Laboratory data

V (Im-3m, bcc, 292 K) | measured | density 6110 kg/m³
Th (800 K) | measured | density 11500 kg/m³
K (Im-3m, bcc, 293.15 K) | measured | density 867 kg/m³
Mg6Si4O10(OH)8 (P63cm, antigorite) | measured | density 2560 kg/m³
U (high purity, 298 K) | measured | density 19050 kg/m³
Mn (I-43m, α, 293 K) | measured | density 7440 kg/m³
Bi (solid at the melting point, 544 K) | measured | density 9701 kg/m³
AlSb (298 K) | measured | density 4218 kg/m³
Mg (293 K) | measured | density 1746 kg/m³
Ne (solid, 10 K) | measured | density 1517 kg/m³
SiO2 (amorphous, fused quartz, 298 K) | measured | density 2200 kg/m³
La (polycrystal, 800 K) | measured | density 6140 kg/m³